compound	activation energy of ionic conduction (experimental) [eV]
Li4Si0.7Ti0.3O4 (for Li)	0.62
(ZrO2)0.97(Y2O3)0.03 (for O, 673 to 773 K)	0.95
BaCe0.95Eu0.05O3 (ceramic, perovskite, bulk (grain interior) proton conduction in humid air, fit to sigma*T, oxygen-deficient O3-delta, for H)	0.56
LiCl (polycrystal, 673 to 823 K)	1.42
LiNaSO4 (α, approximate, high-temperature phase, for Na)	0.64
Sr0.9Y0.1F2.1 (polycrystal, cubic, nanocrystalline, ball-milled; DC conductivity times T, for F)	0.81
H2Sb4O11(H2O)3 (for H)	0.42
Li10GeP2S12 (for Li)	0.25
(H3O)UO2PO4(H2O)3 (for H)	0.3
KCl (extrinsic, low-temperature range, 523 to 723 K)	0.99
PbZr0.52Ti0.48O3 (ceramic, attributed to doubly ionised oxygen vacancies, for O)	1.61
NaAl11O17 (β-Al2O3, approximate value, for Na)	0.2